Reported measurements

Measurements on SiC (moissonite) yield a pressure derivative of the bulk modulus of 4.1.
By experiment, one obtains for Rb (298 K) a pressure derivative of the bulk modulus of 3.3.